Values from experiment

Measurements on KBr (773 K) yield a density of 2.582 g/cm³.

Measurements on Na2S2O6(H2O)2 (Pnma) yield a density of 2.19 g/cm³.

By experiment, one obtains for Rh3Pb2S2 (rhombohedral, calculated from X-ray cell) a density of 10.08 g/cm³.

Measurements on P (α white) yield a density of 1.828 g/cm³.

By experiment, one obtains for HfI4 a density of 5.6 g/cm³.

Measurements on PbSeO3 (P21/m, molybdomenite, calculated from X-ray cell) yield a density of 7.12 g/cm³.

By experiment, one obtains for KAlSi3O8 (K-feldspar) a density of 2.6 g/cm³.

By experiment, one obtains for Lu a density of 9.9 g/cm³.

By experiment, one obtains for NdPO4 (P21/c, monazite, natural mineral, calculated from cell) a density of 5.43 g/cm³.

Measurements on Zn4Si2O7(OH)2(H2O) (hemimorphite, printed as specific gravity) yield a density of 3.45 g/cm³.

By experiment, one obtains for Ti2S a density of 4.6 g/cm³.

By experiment, one obtains for Ca2SiO4 (Pnma, powder, γ (calico-olivine)) a density of 2.965 g/cm³.

By experiment, one obtains for BN (hexagonal) a density of 2.25 g/cm³.

By experiment, one obtains for Cu2ZnSnSe4 (calculated from measured lattice parameters) a density of 5.643 g/cm³.

Measurements on Ca3Al2(SiO4)3 (grossularite) yield a density of 3.53 g/cm³.

Measurements on C (Fd-3m, diamond, 293 K) yield a density of 3.516 g/cm³.

By experiment, one obtains for SbI3 (trigonal, 297 K) a density of 4.848 g/cm³.

Measurements on KCl (300 K) yield a density of 1.99 g/cm³.

Measurements on CO2 (solid) yield a density of 1.56 g/cm³.

Measurements on LiAlSiO4 (eucryptite, given as specific gravity) yield a density of 2.67 g/cm³.

Measurements on Ag8GeS6 (argyrodite) yield a density of 6.26 g/cm³.

Measurements on KAlH4 yield a density of 1.24 g/cm³.

By experiment, one obtains for CoBr2 (hexagonal, 298 K) a density of 4.909 g/cm³.

Measurements on Ru0.5Os0.5AsS (P21/c, arsenopyrite type, 298 K) yield a density of 8.47 g/cm³.

Measurements on CaCO3 (R-3c, calcite, from specific gravity) yield a density of 2.7 g/cm³.

Measurements on HoB12 yield a density of 4.655 g/cm³.

By experiment, one obtains for Pb5(PO4)3Cl (pyromorphite) a density of 7.04 g/cm³.

By experiment, one obtains for FeAl2O4 (Fd-3m, hercynite) a density of 4.3 g/cm³.

Measurements on Dy (hcp) yield a density of 8.54 g/cm³.

By experiment, one obtains for CaWO4 (I41/a, scheelite, approximate) a density of 6 g/cm³.

Measurements on Ir (Fm-3m, fcc, 293 K) yield a density of 22.6 g/cm³.

Measurements on Ca3(PO4)2 (whitlockite) yield a density of 3.12 g/cm³.